Experimental results

Researchers measured VF4 (298 K) and found that its formation enthalpy is -321 kcal/mol.

Researchers measured CuO (298 K) and found that its formation enthalpy is -38 kcal/mol.

When Hg2(NO3)2(H2O)2 (298 K) is measured, the formation enthalpy is -206.9 kcal/mol.

When N2H5ClO4 (solid, 298 K) is measured, the formation enthalpy is -42.2 kcal/mol.

When PuOBr (298 K) is measured, the formation enthalpy is -206.4 kcal/mol.

Researchers measured Al2O3 and found that its formation enthalpy is -402 kcal/mol.

Researchers measured BeBr2 (298 K) and found that its formation enthalpy is -88.4 kcal/mol.

Researchers measured V2O4 (α, 298 K) and found that its formation enthalpy is -341.1 kcal/mol.

When BeO (298 K) is measured, the formation enthalpy is -143.1 kcal/mol.

When OsCl3 (298 K) is measured, the formation enthalpy is -45.5 kcal/mol.

When CoS (precipitated) is measured, the formation enthalpy is -20 kcal/mol.

When Na2SiO3(H2O)9 (298 K) is measured, the formation enthalpy is -1010.7 kcal/mol.